Al (99.999% purity, 298 K) by measurement -> thermal conductivity 237 W/(m K)
Al2O3 (ceramic, 99.5% Al2O3, 573 K) by measurement -> thermal conductivity 15.91 W/(m K)
KCl (300 K) by measurement -> thermal conductivity 6.4 W/(m K)
AlN (ceramic, substrate grade C) by measurement -> thermal conductivity 170 W/(m K)
Bi (373 K) by measurement -> thermal conductivity 6.75 W/(m K)
LiYF4 (undoped, 298 K) by measurement -> thermal conductivity 4.3 W/(m K)
Cd (273 K) by measurement -> thermal conductivity 98 W/(m K)
C (monolayer, graphene, CVD-grown, approximate, near room temperature, in the basal plane) by measurement -> thermal conductivity 2500 W/(m K)
GdS (100 K) by measurement -> thermal conductivity 13 W/(m K)
W (solid at melting point, 3650 K) by measurement -> thermal conductivity 95 W/(m K)
InAs (300 K) by measurement -> thermal conductivity 27.3 W/(m K)
Pd (300 K) by measurement -> thermal conductivity 78 W/(m K)
Ag (173 K) by measurement -> thermal conductivity 431 W/(m K)
Cu (approximate) by measurement -> thermal conductivity 380 W/(m K)
B (trigonal, 300 K) by measurement -> thermal conductivity 29 W/(m K)
Cu0.854Zn0.146 (polycrystal, α (fcc), nominal composition, converted from wt% Zn) by measurement -> thermal conductivity 159 W/(m K)
Fe (Armco iron, 0.023% C, 373 K) by measurement -> thermal conductivity 68.2 W/(m K)
C (polycrystal, pyrolytic graphite, parallel to deposition surface, in the basal plane, 303 K) by measurement -> thermal conductivity 407 W/(m K)
BeO (ceramic, 3-7% porosity, 1273 K) by measurement -> thermal conductivity 19 W/(m K)
Al (173 K) by measurement -> thermal conductivity 241 W/(m K)
Na (bcc, 298 K) by measurement -> thermal conductivity 141 W/(m K)
ZrH1.85 (polycrystal, 473 K) by measurement -> thermal conductivity 32 W/(m K)
Zn (273 K) by measurement -> thermal conductivity 127 W/(m K)
Mo (1273 K) by measurement -> thermal conductivity 103 W/(m K)